Measured properties

As measured, Ti0.45Nb0.55 (read from smoothed curve through measured alloy data, calorimetric) is found to have a Debye temperature of 240 K. As measured, LuCu2Si2 (polycrystal, from low-temperature T^3 term, calorimetric) is found to have a Debye temperature of 376 K. BaSnO3 (ceramic, 95% dense, elastic) was studied experimentally, and its Debye temperature equals 522 K. As measured, NaCl (from specific heat between 1/2 and 3/4 of the Debye temperature, calorimetric) is found to have a Debye temperature of 281 K. TiN (Fm-3m, B1, computed per mole of metal atoms, not per mole of all atoms, calorimetric) was studied experimentally, and its Debye temperature equals 636 K. Nb (Debye fit near T = 0.3 theta, calorimetric) was studied experimentally, and its Debye temperature equals 265 K. Cr (bcc) was studied experimentally, and its Debye temperature equals 460 K. As measured, Gd3Sc2Ga3O12 (garnet) is found to have a Debye temperature of 503 K. As measured, Rh (measured at about half the Debye temperature) is found to have a Debye temperature of 480 K. As measured, PbS is found to have a Debye temperature of 228 K. As measured, GeO2 (tetragonal) is found to have a Debye temperature of 870 K. As measured, Ca (fcc) is found to have a Debye temperature of 230 K. As measured, Ne (solid, fitted to heat capacity near half the Dulong-Petit value, calorimetric) is found to have a Debye temperature of 63 K. La (from specific heat at T near half the Debye temperature, calorimetric) was studied experimentally, and its Debye temperature equals 130 K. As measured, C (diamond) is found to have a Debye temperature of 2230 K. As measured, GaP (F-43m, zincblende) is found to have a Debye temperature of 445 K. Ho was studied experimentally, and its Debye temperature equals 162 K. Cl (solid, measured at about half the Debye temperature) was studied experimentally, and its Debye temperature equals 115 K. As measured, Sb2Te3 (R-3m, trigonal, 80 K) is found to have a Debye temperature of 160 K. As measured, As2O5 (at T about half the Debye temperature, calorimetric) is found to have a Debye temperature of 240 K. C (Fd-3m, diamond, from T-cubed law below 20 K, calorimetric) was studied experimentally, and its Debye temperature equals 2230 K. As measured, CaF2 (Fm-3m, fluorite, calorimetric) is found to have a Debye temperature of 474 K. B (fit where Cv is about half the Dulong-Petit value, calorimetric) was studied experimentally, and its Debye temperature equals 1250 K. As (low temperature limit) was studied experimentally, and its Debye temperature equals 282 K. As measured, Ir (limit T to 0 K, calorimetric) is found to have a Debye temperature of 420 K. As measured, Ti (P63/mmc, α (hcp), diffraction, 298 K) is found to have a Debye temperature of 391 K. As measured, PbF2 (Fm-3m, fluorite, from room-temperature elastic constants, Hill average, elastic, 298 K) is found to have a Debye temperature of 218.8 K. As measured, CaF2 (low-temperature limit, near 0 K, calorimetric) is found to have a Debye temperature of 510 K. As measured, Nb0.5Mo0.5 (calorimetric) is found to have a Debye temperature of 380 K. As measured, Be (average over temperature range of specific-heat data, calorimetric) is found to have a Debye temperature of 980 K. Zn (low-temperature limit, calorimetric) was studied experimentally, and its Debye temperature equals 300 K. Cr (Im-3m, bcc, approximate, calorimetric) was studied experimentally, and its Debye temperature equals 485 K.